Measured properties

composition	Young's modulus (lab-measured) [GPa]
YBa2Cu3O7 (4.2% porosity)	104
Pd (Fm-3m, fcc, annealed)	121
Au (polycrystal, 873 K)	61
C (Fd-3m, diamond, approximate value)	1200
Th (Fm-3m, fcc, 298 K)	71
Ta (fibre or wire, tensile)	193
Ni (whisker, along its axis)	210
In (face-centred tetragonal)	10
Mg (P63/mmc, hcp, 298 K)	43
Zr (crystal bar, 366 K)	91
ZrO2 (monoclinic)	241
Hf0.25Zr0.75NiSn0.99Sb0.01 (polycrystal, half-Heusler, n-type, nanograined bulk)	186
W	408
Al6Si2O13 (Pbam, mullite)	250
BN (monolayer, hexagonal, average, monolayer nanosheet, in the basal plane)	865
Cd (polycrystal)	50
Cu (bulk copper reference)	118
BaY2O4 (orthorhombic)	108
Fe (polycrystal, bcc, randomly oriented grains)	205
SiO2 (amorphous, film)	72
Mg (minimum over directions, along 53.3 deg from c)	43
Fe (polycrystal, cold-rolled textured sheet, along 45 deg to rolling direction)	201
RbCl (Fm-3m, polycrystal, NaCl structure, Voigt-Reuss-Hill average of single-crystal constants, 298 K)	20
Ni (Fm-3m, fcc)	221
NaCl (along [111])	32
Co0.95Pd0.05Te0.05Sb3 (polycrystal, skutterudite)	138
Ti0.889Mo0.111 (Ti-20 wt% Mo alloy, 298 K)	109
Si3N4 (film, CVD)	146
Cu (electrodeposit, pyrophosphate bath)	117
Cu0.854Zn0.146 (polycrystal, α (fcc), nominal composition, converted from wt% Zn)	122
Mo (wire, along its axis)	370
TiB2 (ceramic, commercial ceramic, density 4.3 g/cm3)	540